Measured properties

## TiO (for Ti-O)
Measured results
bond length: 2.09 Å

## LiZn2Mo3O8 (average over MoO6 octahedron, for Mo-O)
Measured results
bond length: 2.058 Å